| compound | optical gap [eV], measured |
|---|---|
| KF (band gap or two-photon absorption threshold) | 10.9 |
| (In0.2Ga0.8)2O3 (film, ε, direct transition extrapolation, mist CVD film, optical absorption Tauc plot) | 4.5 |
| Sb2O3 (Fd-3m, powder, cubic, direct allowed Tauc plot, UV-vis absorption, 298 K) | 4.2 |
| Sb2Se3 (film, film deposited at 400 C substrate temperature, transmission and reflection spectra) | 1.3 |
| CdS (converted from 512 nm absorption, optical absorption edge) | 2.4 |
| ZrO2 (film, absorption threshold, approximate, annealed at 900 C, VUV spectroscopic ellipsometry) | 5.7 |
| IrAs2 (powder, approximate value, diffuse reflectance, 298 K) | 1.0 |
| Cu2O (film, direct allowed, sputtered film, Tauc plot, 298 K) | 2.4 |
| RuGa2 (298 K) | 0.8 |
| WO3 (film, anodic film crystallised under argon, photocurrent spectroscopy) | 2.8 |
| Si (amorphous, film, evaporated, oxygen-free, unhydrogenated, 300 K) | 1.1 |
| ZnO (mostly optical data, may exceed electronic gap) | 3.2 |
| DyMn2O5 (polycrystal, linear extrapolation of optical conductivity onset, infrared optical conductivity, 298 K) | 1.8 |
| In2O3 (film, approximate, polycrystalline film) | 3.6 |
| Cs3Sb2I9 | 1.9 |
| SnO2 (film, tetragonal, direct, undoped, CVD film on glass, Tauc plot) | 3.8 |
| NiO (energy at half the first gap-excitation maximum, electron energy-loss spectroscopy) | 3.7 |
| EuO (Fm-3m, rock-salt, 300 K) | 1.1 |
| CdS0.41Te0.59 (film, direct, co-sputtered, optical absorption) | 1.4 |
| Cr(OH)3 (film, passive film on Cr, low potentials, composition inferred, photocurrent spectroscopy) | 2.5 |
| CdS (film, polycrystalline, chemical bath deposited, as-deposited, UV-visible transmission) | 2.4 |
| Na0.44Bi0.44Ba0.12TiO3 (ceramic, direct-gap Tauc plot, UV-visible Tauc plot) | 3.1 |
| Cu2O (film, direct, 90 nm thick film, average of three samples, Tauc plot) | 2.4 |
| Se (amorphous, film, extrapolated gap, linear absorption law, optical absorption, 300 K) | 2.0 |